Experimental results

Experiment gives UPd2Si2 (I4/mmm, ThCr2Si2 type, for U) an effective paramagnetic moment of 2.9 μB. Experiment gives NH4CrF3 (for Cr, 95 K) an effective paramagnetic moment of 4.4 μB.